{"formula": "K2In2As3 (monoclinic, 100 K)", "source": "experimental", "unit cell": "a = 14.323 Å, b = 7.106 Å, c = 15.795 Å"}
{"formula": "Mg2OsH6 (Fm-3m, powder, K2PtCl6 type)", "source": "experimental", "unit cell": "a = 6.683 Å"}
{"formula": "Rb2ThO3 (rhombohedral)", "source": "experimental", "unit cell": "a = 3.75 Å, c = 19.7 Å"}
{"formula": "Ca10Y0.333(VO4)7 (R3c, powder, whitlockite type)", "source": "experimental", "unit cell": "a = 10.81 Å, c = 37.917 Å"}
{"formula": "Na3(NO3)(SO4)(H2O) (darapskite)", "source": "experimental", "unit cell": "a = 10.564 Å, b = 6.913 Å, c = 5.189 Å"}
{"formula": "Na5IO6 (monoclinic)", "source": "experimental", "unit cell": "a = 5.763 Å, b = 9.789 Å, c = 5.659 Å"}
{"formula": "Rb4Au7Sn2", "source": "experimental", "unit cell": "a = 6.801 Å, c = 29.09 Å"}
{"formula": "YbO(OH) (monoclinic)", "source": "experimental", "unit cell": "a = 5.88 Å, b = 3.58 Å, c = 4.25 Å"}
{"formula": "RhMn0.55Sb0.45 (P4/mmm, L1_0)", "source": "experimental", "unit cell": "a = 4.182 Å"}
{"formula": "Fe3(PO4)2(H2O)8 (vivianite)", "source": "experimental", "unit cell": "a = 10.034 Å, b = 13.449 Å, c = 4.704 Å"}
{"formula": "HoNiSn2 (LuNiSn2 type)", "source": "experimental", "unit cell": "a = 16 Å, b = 4.404 Å, c = 14.503 Å"}
{"formula": "Ca10Br2(PO4)6 (apatite)", "source": "experimental", "unit cell": "a = 9.714 Å, c = 6.759 Å"}
{"formula": "EuAg5 (P6/mmm, powder, CaCu5 type)", "source": "experimental", "unit cell": "a = 5.62 Å, c = 4.644 Å"}
{"formula": "Sb2S3 (stibnite)", "source": "experimental", "unit cell": "a = 11.2 Å, b = 11.28 Å, c = 3.83 Å"}
{"formula": "PdTe2 (P-3m1, merenskyite)", "source": "experimental", "unit cell": "a = 4.037 Å, c = 5.132 Å"}
{"formula": "Sm12B11O31F7 (triclinic)", "source": "experimental", "unit cell": "a = 7.513 Å, b = 7.552 Å, c = 13.517 Å"}